Values from experiment

composition	birefringence (experimental)
LiAlSi4O10 (at 589 nm, petalite)	0.012
LiFePO4 (triphylite)	0.008